Laboratory data

[measured] TiO2 (P42/mnm, rutile, four shorter bonds of octahedron, for Ti-O): bond length = 1.9 Å
[measured] BaBiO3 (C2/m, type 1 polymorph, monoclinic I2/m, Bi1 site, average of 6 bonds, for Bi-O, 298 K): bond length = 2.3 Å
[measured] FeB (Pnma, FeB type, for B-B): bond length = 1.8 Å
[measured] LiCl (for Li-Cl): bond length = 2.6 Å
[measured] NaBr (Fm-3m, rock-salt, for Na-Br): bond length = 3 Å
[measured] Cs2(Ni(H2O)6)3(HPO3)4 (C2/m, mean over the coordination polyhedron, for P-O): bond length = 1.5 Å
[measured] Na2S2O6(H2O)2 (for S-S): bond length = 2.2 Å
[measured] Ni3S2 (R32, for Ni-S): bond length = 2.3 Å
[measured] SeF3NbF6 (R3, shortest of several, Nb(1)-F(7), for Nb-F): bond length = 1.7 Å
[measured] Li2MnCl4 (Fd-3m, inverse spinel, tetrahedral Li site, for Li-Cl): bond length = 2.4 Å
[measured] La5Si2BO13 (P63/m, apatite-related, La in M(2) site to O(4) column site, for La-O): bond length = 2.3 Å
[measured] LuVO4 (I41/amd, zircon type, shorter of two sets of four M-O distances, for Lu-O): bond length = 2.2 Å
[measured] Rh17S15 (Pm-3m, miassite, shortest Rh-Rh distance, 3d-6e sites, for Rh-Rh): bond length = 2.6 Å
[measured] BiI3 (R-3, BiI3 type, rhombohedral, for Bi-I): bond length = 3.1 Å
[measured] Ca0.99Eu0.01AlSiN3 (Cmc21, powder, mean of five Ca/Eu-N distances, for Ca-N): bond length = 2.5 Å
[measured] Fe2SiO4 (fayalite (olivine), mean of six, M1 site, for Fe-O): bond length = 2.2 Å
[measured] TmBa2Cu3O7 (Pmmm, orthorhombic, rare earth to O(3) bond, for Tm-O): bond length = 2.4 Å
[measured] Mn2TaO3 (P6/mmm, powder, hexagonal, for Mn-O): bond length = 2.4 Å
[measured] TiN (Fm-3m, NaCl type, for Ti-N): bond length = 2.1 Å
[measured] Ne (Fm-3m, A1 (fcc), measured below 0 C, for Ne-Ne): bond length = 3.2 Å
[measured] HBO2 (γ, mean over BO4 tetrahedra, for B-O): bond length = 1.5 Å
[measured] Si3N4 (P63/m, β, mean over coordination shell, for Si-N): bond length = 1.7 Å
[measured] Tl3AsS3 (R3m, ellisite, for As-S): bond length = 2.2 Å
[measured] Fe2O3 (α, mean metal-oxygen distance in coordination shell, for Fe-O): bond length = 2 Å
[measured] BaSe (Fm-3m, rock-salt, for Ba-Se): bond length = 3.3 Å
[measured] CoPu3 (Cmcm, Re3B type, for Pu-Pu): bond length = 3.1 Å
[measured] Yb5Co4Ge10 (P4/mbm, Sc5Co4Si10 type, Yb2-Co sites, shortest Yb-Co, for Yb-Co, 296 K): bond length = 3 Å
[measured] Dy3(BO3)2F3 (C2/c, Dy1-F2, shortest to the fully ordered F site, for Dy-F, 293 K): bond length = 2.3 Å
[measured] Zr5Si4 (shortest of several distances, for Zr-Si): bond length = 2.6 Å
[measured] Cu2P2O7 (C2/c, α, to bridging oxygen of diphosphate, for P-O, 298 K): bond length = 1.6 Å
[measured] Cu (Fm-3m, fcc, for Cu-Cu, 300 K): bond length = 2.5 Å
[measured] BaCl2 (CaF2 type, for Ba-Cl): bond length = 3.2 Å